Experimental results

Experiment gives Cu0.335Se0.582(HSeO3)2CuCl3(H2O)3 (Pna21, shortest, Se3 site in SeO3 pyramid, for Se-O, 296 K) a bond length of 1.66 Å.

Experiment gives CaAl2Si2O8 (P-1, anorthite, mean of T2ozo site, for Si-O) a bond length of 1.613 Å.

Experiment gives Bi2MoO6 (koechlinite, shortest Bi-O distance, for Bi-O) a bond length of 2.25 Å.

Experiments find that ClF2SbF6 (triclinic, terminal F in anion, for Sb-F) has a bond length of 1.84 Å.

Experiments find that NiI2 (for Ni-I) has a bond length of 2.78 Å.

Experiments find that LiNH2BH3 (Pbca, powder, for Li-N, 298 K) has a bond length of 1.98 Å.

Experiment gives Tl2Mo6Te6 (P63/m, Tl2Mo6Se6 type, shortest of the cation-chalcogen distances, for Tl-Te) a bond length of 3.523 Å.

Experiments find that CsCuCl3 (four short bonds, for Cu-Cl) has a bond length of 2.3 Å.

Experiment gives FeCl3 (for Fe-Cl) a bond length of 2.37 Å.

Experiment gives BaCu2P4 (Fddd, for Cu-Cu) a bond length of 2.903 Å.

Experiments find that CuN3 (for Cu-N) has a bond length of 2.23 Å.

Experiment gives CsReCl4 (Ama2, within Re3 triangle, for Re-Re) a bond length of 2.47 Å.

Experiment gives Cs2ZnCl4 (shortest of four bonds in distorted tetrahedron, for Zn-Cl) a bond length of 2.249 Å.

Experiments find that Th (Im-3m, β, bcc, for Th-Th) has a bond length of 3.56 Å.

Experiment gives La2O3 (for La-O) a bond length of 2.46 Å.

Experiment gives Eu2Si2O7 (RE Di E, mean over 7-coordinated Eu site, first site, for Eu-O) a bond length of 2.41 Å.

Experiments find that Hg2I2 (for Hg-Hg) has a bond length of 2.69 Å.

Experiments find that LiN3 (C2/m, for N-N) has a bond length of 1.162 Å.

Experiment gives CdTe (F-43m, zincblende, from lattice constant, for Cd-Te, 298 K) a bond length of 2.807 Å.

Experiments find that Gd2O3 (Ia-3, Mn2O3 type, mean distance, six-coordinate metal, for Gd-O) has a bond length of 2.3 Å.

Experiment gives SrNaP3O9(H2O)3 (bridging O, for P-O) a bond length of 1.6 Å.

Experiment gives Cs2B18O28 (P4122, powder, γ, mean over ten O neighbours, for Cs-O, 473.2 K) a bond length of 3.294 Å.

Experiments find that Ar (Fm-3m, fcc, for Ar-Ar, 77.3 K) has a bond length of 3.85 Å.

Experiment gives NaBr (Fm-3m, rock salt, for Na-Br) a bond length of 2.99 Å.